Researchers measured SiC (maximum, high temperature (about 2400 C), for Ga) and found that its solid solubility is 1.8e+19 per cm³.
Researchers measured GaAs (for Zn, 1273 K) and found that its solid solubility is 3.8e+20 per cm³.
Researchers measured SiC (solubility limit, for Mn) and found that its solid solubility is 3e+17 per cm³.
Researchers measured Si (maximum, for Mn) and found that its solid solubility is 3.4e+16 per cm³.
Researchers measured Si (interstitial sites, for Cu, 773 K) and found that its solid solubility is 1.2e+14 per cm³.
When Si (for Au, 1573 K) is measured, the solid solubility is 1e+17 per cm³.
Researchers measured Ge (maximum, for Fe, 1148 K) and found that its solid solubility is 1.3e+15 per cm³.
Researchers measured Si (intrinsic at diffusion temperature, for Fe, 1223 K) and found that its solid solubility is 1.4e+14 per cm³.